RbReO4 (for Re-O, 297 K) was studied experimentally, and its bond length equals 1.7 Å.